- Tl2AgBi(NO2)6 (J2_1 or related structure): unit cell (measured) a = 11.06 Å
- Mg6(OH)8Si4O10 (chrysotile): unit cell (measured) a = 5.34 Å, b = 9.25 Å, c = 14.65 Å
- Sr3TiNb4O15 (powder, tungsten bronze type): unit cell (measured) a = 12.361 Å, b = 12.403 Å, c = 7.751 Å
- Ga0.475Al0.525PO4 (291 K): unit cell (measured) a = 4.923 Å, c = 10.987 Å
- HgI2 (α): unit cell (measured) a = 4.374 Å, c = 12.435 Å
- LiF (from 2d spacing of (200) planes): unit cell (measured) a = 4.027 Å
- MgH(PO4)(H2O)7 (phosphorroesslerite): unit cell (measured) a = 11.37 Å, b = 25.41 Å, c = 6.61 Å
- Cu1.83Mo3S4 (R-3, CoMo3S4 type, hexagonal axes, 298 K): unit cell (measured) a = 9.773 Å, c = 10.255 Å
- ZnO (film, hexagonal, 298 K): unit cell (measured) a = 3.249 Å, c = 5.206 Å
- V3O5 (low-temperature phase, 298 K): unit cell (measured) b = 5.042 Å
- Ca2B14O20(OH)6(H2O)5 (ginorite): unit cell (measured) a = 13.375 Å, b = 14.368 Å, c = 12.261 Å
- MoN0.38 (γ, face-centered cubic, quenched from above 700 C): unit cell (measured) a = 4.137 Å